By experiment, one obtains for NaNbO3 (natroniobite, natural mineral) a density of 4.4 g/cm³.
Measurements on Ti3SiC2 (theoretical (X-ray) density) yield a density of 4.53 g/cm³.
Measurements on Mn2SiS4 (orthorhombic) yield a density of 3.17 g/cm³.
Measurements on DyS2 yield a density of 6.48 g/cm³.
By experiment, one obtains for Mg2SiO4 (Imma, beta (modified spinel), from unit cell) a density of 3.4729 g/cm³.
Measurements on Al(UO2)2(PO4)2(OH)(H2O)8 (threadgoldite, monoclinic, calculated from X-ray cell) yield a density of 3.32 g/cm³.
By experiment, one obtains for EuSe (cubic crystals, 298 K) a density of 6.45 g/cm³.
Measurements on Cu2FeGeSe4 (tetragonal, calculated from X-ray cell) yield a density of 5.47 g/cm³.